UAlNi4 (F-43m, UNi5 type (AuBe5 type), cubic) | experimental | unit cell a = 6.81 Å
Tl2Mn2(SO4)3 (P213, powder, langbeinite) | experimental | unit cell a = 10.224 Å
Bi (trigonal, hexagonal axes) | experimental | unit cell a = 4.537 Å, c = 11.838 Å
GeAsSe (orthorhombic) | experimental | unit cell a = 5.062 Å
Cu(UO2)2(PO4)2(H2O)8 (P4/n, meta-torbernite) | experimental | unit cell a = 6.969 Å, c = 17.306 Å
K2.4Ga2.4Ge1.6Se8 (tetragonal) | experimental | unit cell a = 8.121 Å, c = 6.208 Å
SmNi2.9Ga2.1 (HoNi2.6Ga2.4 type) | experimental | unit cell a = 8.79 Å, c = 4.13 Å
NH4H2PO2 | experimental | unit cell a = 7.57 Å, b = 11.47 Å, c = 3.98 Å
ZrMo2 (Laves) | experimental | unit cell a = 7.591 Å
K3Cr(CN)6 (triclinic, 4.2 K) | experimental | unit cell a = 8.45 Å, b = 10.576 Å, c = 13.557 Å
K0.9Mo6O17 | experimental | unit cell c = 13.653 Å
LiMnO4(H2O)3 (P63mc) | experimental | unit cell a = 7.794 Å, c = 5.427 Å
SnSO4 (orthorhombic) | experimental | unit cell b = 5.319 Å
Sm3Sb4Se9 (orthorhombic) | experimental | unit cell a = 17.44 Å, b = 24.92 Å, c = 4.08 Å
Ti3O5 (α, 298 K) | experimental | unit cell a = 9.8 Å, b = 3.79 Å, c = 9.45 Å
Th2Na(PO4)3 | experimental | unit cell a = 17.39 Å, b = 6.8 Å, c = 8.13 Å
Ca4Si6O15(OH)2(H2O)3 (gyrolite, natural mineral, about 2% Al2O3) | experimental | unit cell a = 9.72 Å, c = 132.8 Å
Co3S4 (cubic) | experimental | unit cell a = 9.399 Å
CuK2(PO3)4 | experimental | unit cell a = 10.94 Å, b = 12.25 Å, c = 7.904 Å
Ca2SiO4 (powder, α'H, 1573 K) | experimental | unit cell a = 6.883 Å, b = 5.605 Å, c = 9.543 Å
(NH4)2NaScF6 (Fm-3m, cubic elpasolite) | experimental | unit cell a = 8.599 Å
Li0.6CoO2 (R-3m, O3 (alpha-NaFeO2 type)) | experimental | unit cell a = 2.81 Å, c = 14.287 Å
CaO2(H2O2)2 (α, monoclinic) | experimental | unit cell a = 8.154 Å, b = 5.675 Å, c = 8.059 Å
Co0.2Cd0.8Fe2O4 (Fd-3m, ceramic, cubic spinel, 298 K) | experimental | unit cell a = 8.608 Å
CaTiO3 (perovskite, pseudocubic cell, true symmetry lower) | experimental | unit cell a = 3.8 Å
Li1.5Mn0.75Ni0.25O2.5 (R-3m, powder, α-NaFeO2 type) | experimental | unit cell a = 2.857 Å, c = 14.218 Å
Ca0.5Th0.5F3 (DO6, small cell, a smaller by sqrt(3)) | experimental | unit cell a = 4.04 Å, c = 7.19 Å
K4Na2TeO6 | experimental | unit cell a = 7.255 Å, b = 9.833 Å, c = 6.667 Å
Na16(Si4O6(OH)5)2(Si8O15(OH)6)(OH)10(H2O)28 (revdite) | experimental | unit cell a = 53.83 Å, b = 9.972 Å, c = 6.907 Å
ZrC (Fm-3m, NaCl type) | experimental | unit cell a = 4.689 Å
Cu3Sr8In4N5 (orthorhombic) | experimental | unit cell a = 3.816 Å, b = 12.437 Å, c = 18.902 Å
NdCoO3 (GdFeO3 type, Pbn21) | experimental | unit cell a = 5.336 Å, b = 5.336 Å, c = 7.547 Å